Reported measurements

Researchers measured MgAl2O4 (Fd-3m, ceramic, spinel, 303 to 473 K) and found that its linear thermal expansion coefficient is 6.5 10⁻⁶/K.
When Mo (100 K) is measured, the linear thermal expansion coefficient is 2.8 10⁻⁶/K.
When CrOCl (FeOCl type, along b, 78 to 300 K) is measured, the linear thermal expansion coefficient is 15 10⁻⁶/K.
Researchers measured Ti0.389Zr0.611 (well-annealed alloy, provisional value, 400 K) and found that its linear thermal expansion coefficient is 6.9 10⁻⁶/K.